Laboratory data

According to lab measurements, Pd has a work function of 4.9 eV.
According to lab measurements, Co (measured in UHV) has a work function of 4.97 eV.